[lab-measured] ZrO2 (monoclinic, surface enthalpy, derived from calorimetric data): mean surface energy = 1.9 J/m²
[lab-measured] Sn (polycrystal): mean surface energy = 0.68 J/m²
[lab-measured] SiO2 (quartz): mean surface energy = 0.325 J/m²
[lab-measured] Al2O3 (from equilibrium with liquid nickel): mean surface energy = 1 J/m²
[lab-measured] MgO (1773 K): mean surface energy = 1.2 J/m²
[lab-measured] NaCl (total surface energy, BET area): mean surface energy = 0.305 J/m²
[lab-measured] CaO: mean surface energy = 1.31 J/m²
[lab-measured] SiO2 (powder, filler surface in air, sum of dispersion and polar components): mean surface energy = 0.2577 J/m²
[lab-measured] Fe (gamma, fcc, approximate, undoped iron, 1623 K): mean surface energy = 2.1 J/m²
[lab-measured] Pb: mean surface energy = 0.61 J/m²
[lab-measured] W (Im-3m, bcc, 1973 K): mean surface energy = 2.8 J/m²
[lab-measured] Pt (at elevated temperature): mean surface energy = 2.1 J/m²
[lab-measured] Al2O3 (in N2, 1373 K): mean surface energy = 0.8 J/m²
[lab-measured] Al (423 to 473 K): mean surface energy = 1.14 J/m²
[lab-measured] Zn (solid-vapor, at the melting point): mean surface energy = 0.83 J/m²
[lab-measured] W: mean surface energy = 3 J/m²